Values from experiment

## NaAuCl4(H2O)2 (at 589 nm, greatest principal value)
Measured results
refractive index: 1.75

## Ca3(OH)2SiO4(H2O) (at 589 nm, greatest principal value)
Measured results
refractive index: 1.597

## GaSe (at 3390 nm, in the basal plane)
Measured results
refractive index: 2.814

## HgS (at 671 nm, vermilion, artificial pigment, along c)
Measured results
refractive index: 3.14

## CdGeP2 (at 12500 nm, in the basal plane, 300 K)
Measured results
refractive index: 3.1165

## LaF3 (at 253.65 nm, hexagonal, in the basal plane)
Measured results
refractive index: 1.6559

## ZnSe (F-43m, at 5300 nm, zincblende)
Measured results
refractive index: 2.43

## Y3Fe4.3Sc0.7O12 (at 1150 nm, LPE film)
Measured results
refractive index: 2.124